Measured properties

By experiment, one obtains for Sc2O3 (cubic) a melting point of 2480 °C.